Laboratory data

Au5Al2 (approximate, from intermetallic layer growth; techniques not mutually consistent, for Al, 594 to 672 K) was studied experimentally, and its activation energy of diffusion equals 0.94 eV.

Cu (Fm-3m, fcc, second term of two-exponential fit, for Cu, 573 to 1334 K) was studied experimentally, and its activation energy of diffusion equals 2.46 eV.

As measured, Tl (P63/mmc, hcp, for Au, along a) is found to have an activation energy of diffusion of 0.226 eV.

Ge (for As) was studied experimentally, and its activation energy of diffusion equals 2.4934 eV.

As measured, Zn (for Zn, along c) is found to have an activation energy of diffusion of 0.94968 eV.

NaCl (impurity diffusion in saturation limit, for Mn) was studied experimentally, and its activation energy of diffusion equals 0.95 eV.

CdTe (second mechanism, independent of Cd pressure, for Ga) was studied experimentally, and its activation energy of diffusion equals 1.56 eV.

As measured, Si (intrinsic diffusion, for Sb) is found to have an activation energy of diffusion of 3.65 eV.

PbCl2 (for Pb, 453 to 543 K) was studied experimentally, and its activation energy of diffusion equals 1.65 eV.

Si (undoped, self-interstitial contribution to self-diffusion, for Si) was studied experimentally, and its activation energy of diffusion equals 5.02 eV.

As measured, Si (mean of several measurements, above about 800 C, for Tl) is found to have an activation energy of diffusion of 3.8 eV.

As measured, Fe0.87Ga0.13 (carbon jumps, from Snoek-type relaxation peak, for C) is found to have an activation energy of diffusion of 0.92 eV.

As measured, Si (singly negative vacancy component, for P) is found to have an activation energy of diffusion of 4 eV.

InAs (slow component, for Cd, 923 to 1173 K) was studied experimentally, and its activation energy of diffusion equals 1.15 eV.

Si (positively charged hydrogen, for H, 1365 to 1473 K) was studied experimentally, and its activation energy of diffusion equals 0.48 eV.

As measured, Mg2SiO4 (olivine, M1 site, for Mg, 1573 to 1673 K) is found to have an activation energy of diffusion of 4.6 eV.

As measured, Ge (low dopant concentration, for In) is found to have an activation energy of diffusion of 3.03 eV.

As measured, PbS (stoichiometric, for Pb, 773 to 1073 K) is found to have an activation energy of diffusion of 1 eV.

As measured, Si (self-diffusion, for Si) is found to have an activation energy of diffusion of 4.7 eV.

As measured, Si (mean of several published measurements, for B) is found to have an activation energy of diffusion of 3.42 eV.

As measured, Ge (for O, 573 to 1213 K) is found to have an activation energy of diffusion of 2.0193 eV.

Cu2S (interdiffusion, about 5 mol% concentration difference, for Ag, 586 to 1192 K) was studied experimentally, and its activation energy of diffusion equals 0.1973 eV.

As measured, Nb (bcc, for Nb) is found to have an activation energy of diffusion of 4.23 eV.

Al (fcc, for Al) was studied experimentally, and its activation energy of diffusion equals 1.3971 eV.

Si (amorphous, film, hydrogenated a-Si:H, deposited at 300 C, approximate, for H) was studied experimentally, and its activation energy of diffusion equals 1.6 eV.

InP (film, out-diffusion from Fe-doped substrate into growing LPE layer, simple erfc fit, for Fe, 873 to 983 K) was studied experimentally, and its activation energy of diffusion equals 3.4 eV.

SiO2 (amorphous, film, P powder source, sealed tube, oxide remained amorphous, for P, 1043 to 1368 K) was studied experimentally, and its activation energy of diffusion equals 1.7 eV.

As measured, Th (Im-3m, β, bcc, for C, 1713 to 1988 K) is found to have an activation energy of diffusion of 1.1708 eV.

Ni (Fm-3m, fcc, for Ni) was studied experimentally, and its activation energy of diffusion equals 2.8967 eV.

Si (float zone, Ne-ion irradiated to activate N, for N, 973 to 1073 K) was studied experimentally, and its activation energy of diffusion equals 2.63 eV.

Nb (for O, 423 to 623 K) was studied experimentally, and its activation energy of diffusion equals 1.1969 eV.

KBr (intrinsic range, single-vacancy part (vacancy-pair contribution subtracted), for Br) was studied experimentally, and its activation energy of diffusion equals 2.22 eV.